Values from experiment

Experiment gives SbNMn3 (T1 tetragonal (c/a > 1), Mn(III) site, for Mn) an ordered moment of 0.3 μB.